Experimental results

Fe2O3 (R-3c, hematite, weak spontaneous magnetisation from spin canting, above Morin transition, in the basal plane, 298 K) | measured | saturation magnetisation 0.00314 T